Laboratory data

Task: give the experimental result for Hg0.91Mn0.09Te (192 K).
Answer: static permittivity 18.6

Task: give the experimental result for LiNbO3 (rhombohedral, 3m, unclamped, along c).
Answer: static permittivity 32

Q: What static permittivity has been measured for Sr(Tb0.5Ta0.5)O3 (ceramic, perovskite, microwave frequency)?
A: 29.

Task: give the experimental result for Si (at 1 MHz, 11 K).
Answer: static permittivity 11.7

Q: What static permittivity has been measured for CdGeP2 (I-42d, chalcopyrite)?
A: 12.02.

Q: What static permittivity has been measured for LiNbO3 (constant stress, along c)?
A: 28.6.

Task: give the experimental result for PbZr0.52Ti0.48O3 (film, approximate, aerosol-deposited on Cu, annealed at 500 C in vacuum).
Answer: static permittivity 400

Q: What static permittivity has been measured for ZnO (film, c-axis oriented SAW film on glass or sapphire)?
A: 8.5.

Q: What static permittivity has been measured for SiO2 (amorphous, fused silica, at 100 MHz, 293 K)?
A: 3.81.

Q: What static permittivity has been measured for Pb0.4Ca0.6(Mg0.3333Nb0.6667)0.97Sn0.03O3 (ceramic, at 5 GHz)?
A: 63.

Q: What static permittivity has been measured for KNbO3 (unclamped, ferroelectric mm2 phase, along c)?
A: 55.

Task: give the experimental result for Ba0.75Sr0.25TiO3 (film, 80 nm film, rf sputtered, Pt electrodes).
Answer: static permittivity 320

Q: What static permittivity has been measured for Li2O (at 7-15 GHz, before irradiation)?
A: 6.

Q: What static permittivity has been measured for BaTi4O9 (ceramic, microwave frequency, polymer precursor route, sintered 1250 C)?
A: 35.6.

Q: What static permittivity has been measured for Ba5Nb4O15 (ceramic, 5H hexagonal perovskite, microwave frequency)?
A: 40.

Q: What static permittivity has been measured for NH4H2PO4 (constant stress (unclamped), in the basal plane)?
A: 56.

Q: What static permittivity has been measured for LiTaO3 (constant stress (unclamped), along c, 298 K)?
A: 47.

Task: give the experimental result for CuCl (unclamped, 298 K).
Answer: static permittivity 10

Task: give the experimental result for (Na0.5La0.5TiO3)0.3(Li0.5Sm0.5TiO3)0.7 (ceramic, perovskite, at microwave frequency).
Answer: static permittivity 117

Task: give the experimental result for HfO2 (film, ALD film, from slope of EOT against thickness).
Answer: static permittivity 17

Task: give the experimental result for Ba2Ti9O20 (ceramic, microwave, dielectric resonator ceramic).
Answer: static permittivity 40

Q: What static permittivity has been measured for ZnSe (ZnS structure)?
A: 8.33.

Task: give the experimental result for Bi6Te2O15 (ceramic, at microwave frequency).
Answer: static permittivity 33

Q: What static permittivity has been measured for Co(NH3)6Cl3 (at 1 MHz)?
A: 7.31.

Task: give the experimental result for (Pb(Fe0.6667W0.3333)O3)0.1(Pb0.45Ca0.55(Fe0.5Nb0.5)O3)0.9 (ceramic, microwave frequency).
Answer: static permittivity 109.4

Task: give the experimental result for BaTi4O9 (microwave substrate).
Answer: static permittivity 37

Q: What static permittivity has been measured for Na0.5K0.5NbO3 (eps33, constant stress, poled)?
A: 400.

Task: give the experimental result for Al2O3 (ceramic, 99.5% Al2O3, dense, at 10 MHz, 573 K).
Answer: static permittivity 9.92

Q: What static permittivity has been measured for (Ta2O5)0.92(TiO2)0.08 (ceramic, H-TiTa18O47 type, monoclinic, laser sintered at 1.528 kW/cm2)?
A: 442.

Q: What static permittivity has been measured for S (orthorhombic (rhombic), along c)?
A: 4.773.

Q: What static permittivity has been measured for Bi0.47Na0.4324Ag0.0376Ba0.06TiO3 (ceramic, at 1 kHz, 298 K)?
A: 1120.

Q: What static permittivity has been measured for Mg0.95Co0.05TiO3 (at 10 GHz)?
A: 16.8.